Values from experiment

## SmS (semiconducting, to collapsed metallic phase, same structure, increasing pressure, 298 K)
Experimental results
transition pressure: 6.5 kbar

## Ba (bcc, to hcp, 298 K)
Experimental results
transition pressure: 53 kbar

## Cs (I41/amd, tetragonal (Cs IV), to Cs V, approximate)
Experimental results
transition pressure: 110 kbar

## NiSO4 (VIII, to NiSO4 IX, read from phase diagram, 1013 K)
Experimental results
transition pressure: 112 kbar

## FeSiO3 (pyroxene, disproportionation to A2BO4 spinel + stishovite, approximate, 1273 K)
Experimental results
transition pressure: 100 kbar

## MgGeO3 (pyroxene, to ilmenite, 973 K)
Experimental results
transition pressure: 28 kbar

## Co2SiO4 (modified spinel (beta), to spinel (gamma), 1273 K)
Experimental results
transition pressure: 71 kbar

## Fe2SiO4 (Pnma, olivine, to spinel, 1273 K)
Experimental results
transition pressure: 52 kbar

## KBr (Fm-3m, NaCl type, to CsCl type, approximate, 293 K)
Experimental results
transition pressure: 20 kbar

## Fe2SiO4 (Pnma, olivine, to spinel structure, 1393 K)
Experimental results
transition pressure: 62.8 kbar

## SmFCl (P4/nmm, PbFCl type, isostructural electronic transition)
Experimental results
transition pressure: 20 kbar

## K2Zn(CN)4 (II, to phase III, hausmannite-type tetragonally distorted spinel)
Experimental results
transition pressure: 14 kbar